| formula | activation energy of diffusion [eV], measured |
|---|---|
| Si (for Tl) | 3.9 |
| Fe (Im-3m, bcc, for C) | 0.91 |
| Si0.93Ge0.07 (for P, 1098 to 1173 K) | 3.2 |
| Fe (ferrite, bcc, interstitial solute, for C) | 0.83 |
| Fe (fcc, for C) | 1.5 |
| Ge (interstitial solute, for Li) | 0.46 |
| KCl (single-vacancy contribution, for Cl, 833 to 1033 K) | 2.1 |
| La0.9MnO3 (perovskite, tracer diffusion, La-deficient, for O) | 3 |
| CaF2 (volume diffusion, for F) | 1.6 |
| Si (for Na, 1073 to 1373 K) | 0.77 |
| CdS (for Cd, 1073 to 1273 K) | 2 |
| Si (for As, 1123 to 1423 K) | 4.2 |
| NaBr (for Br, 723 to 963 K) | 2 |
| Si (for Ga) | 3.8 |
| Ti0.88Al0.12 (β, for Al, 1256 to 1523 K) | 1.1 |
| Al (for H, 673 to 873 K) | 0.42 |